Measured properties

As measured, SnO2 (approximate) is found to have an electron mobility of 240 cm²/(V s).

Mg2Si (polycrystal, 2.6e+20 carriers per cm³, n-type, 1 at% Sb doped, sintered, Hall) was studied experimentally, and its electron mobility equals 39.1 cm²/(V s).

As measured, In2O3 (film, 7.4e+20 carriers per cm³, oxygen-deficient InxOy doped with 2 at.% Sn, spray-deposited) is found to have an electron mobility of 16 cm²/(V s).

Si (1e+17 carriers per cm³, n-type, doping 1e17 cm-3) was studied experimentally, and its electron mobility equals 700 cm²/(V s).

Si (rounded to two digits, 298 K) was studied experimentally, and its electron mobility equals 1500 cm²/(V s).

ZnSe (8e+17 carriers per cm³, n-type, Al-based dopant, degenerate, Hall, 300 K) was studied experimentally, and its electron mobility equals 250 cm²/(V s).

ZnO (P63mc, film, wurtzite, in the basal plane, Hall, 300 K) was studied experimentally, and its electron mobility equals 70 cm²/(V s).

As measured, LiNbO3 (highly reduced crystal, thermally activated (0.18 eV), Hall, 298 K) is found to have an electron mobility of 0.0011 cm²/(V s).

As measured, Ba7.93Ga17.13Si28.72 (1.1e+21 carriers per cm³, 298 K) is found to have an electron mobility of 7.32 cm²/(V s).

As measured, GaSb (F-43m, zincblende, donor density about 1e15 cm-3, 300 K) is found to have an electron mobility of 5000 cm²/(V s).

As measured, InSb (2.2e+14 carriers per cm³, undoped, n-type, Hall, 77 K) is found to have an electron mobility of 400000 cm²/(V s).

As measured, Ga0.47In0.53As (film, 8e+13 carriers per cm³, undoped epitaxial layer, lattice matched on InP, Hall, 300 K) is found to have an electron mobility of 12000 cm²/(V s).

In0.72Ga0.28As0.60P0.40 (film, 4.9e+17 carriers per cm³, Sn-doped n-type LPE layer, nominal composition, Hall, 77 K) was studied experimentally, and its electron mobility equals 2139 cm²/(V s).

PtSb2 (Pa-3, pyrite, Hall, 77 K) was studied experimentally, and its electron mobility equals 3700 cm²/(V s).

AlN was studied experimentally, and its electron mobility equals 426 cm²/(V s).

InAs0.9P0.1 (film, n-type, 5e15 to 1e16 per cm3, single-crystal epitaxial film 50-150 um thick, 300 K) was studied experimentally, and its electron mobility equals 13000 cm²/(V s).

As measured, Al0.21Ga0.79As (film, 1.4e+15 carriers per cm³, Si-doped, MBE-grown, Hall, 298 K) is found to have an electron mobility of 1820 cm²/(V s).

As measured, GaSb (film, n-type, highest obtained, Hall, 300 K) is found to have an electron mobility of 4000 cm²/(V s).

Ga2O3 (film, 1.2e+18 carriers per cm³, β, n-type, Si-doped homoepitaxial layer, 298 K) was studied experimentally, and its electron mobility equals 88 cm²/(V s).

In2O3 (film, H and Ce co-doped, magnetron sputtered) was studied experimentally, and its electron mobility equals 130 cm²/(V s).

As measured, BaSnO3 (5e+17 carriers per cm³, undoped, melt-grown, n-type, dark-brown crystals, Hall) is found to have an electron mobility of 50 cm²/(V s).

InP (1.4e+15 carriers per cm³, n-type, Fe-doped, partly compensated, LEC-grown, Hall, 300 K) was studied experimentally, and its electron mobility equals 4265 cm²/(V s).

As measured, Si (lattice mobility, intrinsic material, drift, 300 K) is found to have an electron mobility of 1350 cm²/(V s).

As measured, GaAs (film, 3e+14 carriers per cm³, n-type, undoped epitaxial layer, Hall, 77 K) is found to have an electron mobility of 80000 cm²/(V s).